K2SnBr6 (3d5/2, for Sn) by measurement -> core-level binding energy 488.1 eV
Ge (3d5/2, for Ge) by measurement -> core-level binding energy 29.3 eV
Zr (2p3/2, metal beneath native oxide, for Zr, 298 K) by measurement -> core-level binding energy 2221.9 eV
Pd (3d5/2, for Pd) by measurement -> core-level binding energy 334.8 eV
TiO2 (amorphous, film, 2p3/2, 8 nm ALD film on Si, for Ti) by measurement -> core-level binding energy 458.6 eV
Cu2ZnSnS4 (film, 2p1/2, SILAR film, for Zn) by measurement -> core-level binding energy 1045 eV
Nd0.6Sr0.4CoO3 (2p3/2, Co4+ component, for Co) by measurement -> core-level binding energy 781 eV
PtBi (hexagonal, 4f7/2, polished electrode, for Bi) by measurement -> core-level binding energy 157.3 eV